Laboratory data

formula, source, work function [eV]
"WSe2 (P63/mmc, film, 2H, p-type nanocrystalline film, randomly oriented petals)", measured, 4.9
"AgCl (Fm-3m, NaCl type)", measured, 4.7
"Pt (polycrystal, from Richardson plot)", measured, 5.3
Au, measured, 5.4
RuO2, measured, 4.8
W, measured, 4.8
Mo, measured, 4.5
"Ag (film, deposited at 77 K, annealed at 295 K)", measured, 4.5
W ((100) face), measured, 4.7
Er, measured, 3.2
W (Richardson plot), measured, 4.5
"Cr (Im-3m, bcc)", measured, 4.6
Pb (fcc), measured, 4.3
Si, measured, 4.5
"Al (typical value, very clean surface)", measured, 4.2
"W ((311) face, relative to polycrystalline W taken as 4.55 eV)", measured, 4.6
Ir (relatively uncertain value), measured, 5.3
EuO, measured, 2
"CaO (effective thermionic work function at T, 1000 K)", measured, 2.5
"In5ZnO8.5 (amorphous, film, sputtered, In:Zn 5:1, nominal oxygen content)", measured, 4.4
ZrO2 (defective (oxygen-deficiency not quantified)), measured, 3.5
Hf, measured, 3.5
TaC (2000 K), measured, 3.6
Ag ((110) face), measured, 4.2
LuB6 (extrapolated to 0 K; increases linearly with temperature), measured, 3
"Pd (approximate value, as contact metal)", measured, 5.1
"Re (polycrystal, flagged as not well substantiated)", measured, 5
"Tl (polycrystal, β, 533 K)", measured, 3.8
LaB6 ((111) face), measured, 2.9
K ((110) face), measured, 2.4
Mg (approximate), measured, 3.7
"Mo (polycrystal, industrial wire)", measured, 4.4